Measured properties

HgI2 (from polynomial fit to data, 298.15 K) was studied experimentally, and its heat capacity equals 77.743 J/(mol K).